composition	ferroelectric Curie temperature (measured) [K]
PbSc0.5Ta0.5O3 (ceramic, about 85% Sc/Ta ordering, first-order, on heating)	299
Sb2S3 (approximate value)	325
K0.5Na0.5NbO3 (ceramic, perovskite)	670
Cu3B7O13Cl (boracite, cubic -43m to orthorhombic mm2 transition)	365
Bi2NiMnO6 (double perovskite, bulk, high-pressure phase)	485
KH2AsO4 (KDP type)	96
BiFeO3	1050
NH4LiSO4	460
K4Fe(CN)6(H2O)3	248.7
Sb0.9As0.1SI	273
K0.95Li0.05Ta0.4Nb0.6O3 (heating run)	442
BiSBr	108